Na2BaTi2(Si2O7)2 (Ima2, at 589 nm, batisite, greatest principal value) by measurement -> refractive index 1.789
Na2B4O7(H2O)10 (C2/c, at 589 nm, borax, middle principal value) by measurement -> refractive index 1.47
CaAl2Si2O8 (at 589 nm, anorthite, middle principal value) by measurement -> refractive index 1.58
Li(N2H5)BeF4 (at 577 nm, along c, 298 K) by measurement -> refractive index 1.4042
AsS (at 760 nm, realgar, middle principal value, 298 K) by measurement -> refractive index 2.552
HgS (P3121, at 589 nm, cinnabar, in the basal plane) by measurement -> refractive index 2.913
MgSnCl6(H2O)6 (at 589 nm, in the basal plane, 298 K) by measurement -> refractive index 1.5885
Na0.33Al1.67Mg0.33Si4O10(OH)2(H2O)4 (at 589 nm, montmorillonite, greatest principal value) by measurement -> refractive index 1.513
Nd0.2Y0.8Al3(BO3)4 (at 660 nm, trigonal, in the basal plane) by measurement -> refractive index 1.778
GaAs (at 10600 nm) by measurement -> refractive index 3.275
HgS (at 10600 nm, in the basal plane, 293 K) by measurement -> refractive index 2.6
BaF2 (Fm-3m, at 706.519 nm, fluorite) by measurement -> refractive index 1.4718
KNO3 (at 527 nm, orthorhombic, middle principal value) by measurement -> refractive index 1.5124
Al2O3 (sapphire, Ti-doped laser crystal) by measurement -> refractive index 1.76
Cu (at 326.25 nm) by measurement -> refractive index 1.34
TiO2 (I41/amd, anatase, average) by measurement -> refractive index 2.55
Na10Fe2(SiO3)8 (at 589 nm, greatest principal value) by measurement -> refractive index 1.625
Na3AlF6 (P21/c, at 589 nm, cryolite, monoclinic, greatest principal value) by measurement -> refractive index 1.339
La2O3 (film, sputtered film, visible range) by measurement -> refractive index 1.76
GeS2 (amorphous, at 532 nm) by measurement -> refractive index 2.1635
SnO2 (at 589 nm, tetragonal, in the basal plane) by measurement -> refractive index 1.996
Y3Al5O12 (Ia-3d, at 589 nm, garnet) by measurement -> refractive index 1.833
NaMnPO4 (at 589 nm, natrophilite, least principal value) by measurement -> refractive index 1.671
Ge (film, at 2000 nm) by measurement -> refractive index 4.12
CeO2 (film, near-infrared) by measurement -> refractive index 2.2
(NPCl2)4 (at 589 nm, in the basal plane, 298 K) by measurement -> refractive index 1.678
BeO (extrapolated to infinite wavelength) by measurement -> refractive index 1.679
Ca4(CO3)Si6Al6O24 (at 589 nm, meionite, along c) by measurement -> refractive index 1.565
CaF2 (at 656 nm, 297 K) by measurement -> refractive index 1.4324
Ga2O3 (β, approximate, near infrared) by measurement -> refractive index 1.9
Pb(UO2)2(PO4)2(H2O)4 (at 589 nm, greatest principal value) by measurement -> refractive index 1.752
SiO2 (film, at 193 nm, reactively evaporated at 300 °C, packing density 0.92) by measurement -> refractive index 1.57